Measured properties

By experiment, one obtains for NaAlSi3O8 (P-1, at 589 nm, albite, greatest principal value) a refractive index of 1.5.

Measurements on Pt (red light) yield a refractive index of 2.2.

By experiment, one obtains for PbSiO3 (at 589 nm, monoclinic, anisotropic crystal) a refractive index of 2.

By experiment, one obtains for PbTe (film, average over film preparations, for 3.9-20 um range) a refractive index of 5.1.